Measured properties

Q: What work function has been measured for Mg?
A: 3.8 eV.

Task: give the experimental result for RuO2 (approximate, electrode).
Answer: work function 5 eV

Task: give the experimental result for Ta (Im-3m, (110) face, bcc).
Answer: work function 4.95 eV

Q: What work function has been measured for Lu (P63/mmc, polycrystal, hcp)?
A: 3 eV.

Q: What work function has been measured for Re ((0001) face)?
A: 5.59 eV.

Task: give the experimental result for Sn ((100) face).
Answer: work function 4.4 eV

Q: What work function has been measured for Cu3BiS3 (film, wittichenite, sputter-cleaned surface)?
A: 4.79 eV.

Q: What work function has been measured for Cd (approximate)?
A: 4.04 eV.